composition & method & Néel temperature [K] \\
\hline
Cr3B7O13I & experiment & 95 \\
Tb (orders ferromagnetically below 219.5 K) & experiment & 230 \\